composition, source, hole mass [m_e]
"Mn15Si26 (corrected for MnSi precipitates, along [100], 600 K)", measured, 11
"GaSb (cubic, light holes)", measured, 0.05
"CdTe (approximate value, heavy holes)", measured, 0.8
"PbSe (Fm-3m, rock-salt, L-point valence band maximum, relative to <111>, transverse)", measured, 0.034
"GaN (approximate, heavy holes)", measured, 0.75
"Si (p-type, light holes, 4 K)", measured, 0.16
"C (Fd-3m, diamond, effective mass from Hall data, natural p-type)", measured, 1.1
"GaP (F-43m, zinc blende, density-of-states)", measured, 0.6
GaN (weighted average), measured, 1.25
"GaP (p-type, cyclotron mass, B along [111], light holes, 77 K)", measured, 0.18
"TlTe (I4/mcm, tetragonal, density-of-states)", measured, 0.5
"Si (Fd-3m, diamond, density-of-states, from measured valence band parameters, 4.2 K)", measured, 0.591
"ZnO (P63mc, wurtzite, A and B valence bands, in the basal plane)", measured, 0.59
"GaAs (F-43m, zincblende, density-of-states, 298 K)", measured, 0.5
PbS (overall value), measured, 0.25
Sn (α), measured, 0.26
"Ag2S (α, monoclinic, density-of-states)", measured, 7.8
"Ge (from valence band parameters A, B, C, light holes)", measured, 0.042
"AgBr (polaron mass, 111 ellipsoid, at 5 K or lower, transverse, 5 K)", measured, 0.79
"Si (Fd-3m, diamond, heavy holes, 300 K)", measured, 0.537
"Si (Fd-3m, diamond, averaged, heavy holes)", measured, 0.54
"La1.95Sr0.05CuO4 (effective mass of doped carriers, approximate)", measured, 2.1
SnS (along b), measured, 0.2
"InSb (density-of-states, 298 K)", measured, 0.43
"GaN (P63mc, wurtzite, transport (conductivity) effective mass, 298 K)", measured, 0.8
"GaAs (light holes, 4.2 K)", measured, 0.087
Bi2Te3 (300 K), measured, 0.2
"MoSe2 (monolayer, spin-resolved, heavier of two spin-split valence bands)", measured, 0.75
"CuBr (F-43m, zincblende, heavy holes)", measured, 1.5
"InAs (F-43m, zinc blende, heavy hole, along [111])", measured, 0.43
"ZnO (P63mc, wurtzite, C valence band, along c)", measured, 0.31
"AlSb (heavy holes, 300 K)", measured, 0.4